Laboratory data

SiO2 (amorphous, vitreous silica, 800 K) by measurement -> linear thermal expansion coefficient 0.54 10⁻⁶/K
SiC (ceramic, reaction-sintered, density 3.10 g/cm3) by measurement -> linear thermal expansion coefficient 4.3 10⁻⁶/K
Nb2O5 (α, monoclinic, along a, 298 to 1073 K) by measurement -> linear thermal expansion coefficient 5.633 10⁻⁶/K
Mo (1400 K) by measurement -> linear thermal expansion coefficient 7.2 10⁻⁶/K
Ba8Au6Ge40 (powder, clathrate type I, 100 to 400 K) by measurement -> linear thermal expansion coefficient 9.71 10⁻⁶/K
Ho5Co6Sn18 (I41/acd, polycrystal, Tb5Rh6Sn18 type, along a, 295 to 318 K) by measurement -> linear thermal expansion coefficient 10.6 10⁻⁶/K
Ca2GeO4 (γ (olivine type), approximate, along b, 298 to 773 K) by measurement -> linear thermal expansion coefficient 3 10⁻⁶/K
(Zr0.7Nb0.3)Fe2 (annealed) by measurement -> linear thermal expansion coefficient -2 10⁻⁶/K